Measured properties

[measured] Fe0.816Mn0.184 (for Fe, 1263 to 1513 K): activation energy of diffusion = 282.2 kJ/mol